Values from experiment

Al (from heat capacity near T = half theta, calorimetric) by measurement -> Debye temperature 385 K
Ni (elastic, 0 K) by measurement -> Debye temperature 476 K
B2O3 (amorphous, low-temperature limit, elastic) by measurement -> Debye temperature 271 K
Pb (Debye function fitted to specific heat over a wide temperature range, calorimetric) by measurement -> Debye temperature 95 K
KBr (0 K) by measurement -> Debye temperature 173 K
Cd (fit to heat capacity over a wide temperature range, pre-1926 data, calorimetric) by measurement -> Debye temperature 168 K
Au (from low-temperature T^3 heat capacity, calorimetric) by measurement -> Debye temperature 165 K
NaF (elastic, 298 K) by measurement -> Debye temperature 473 K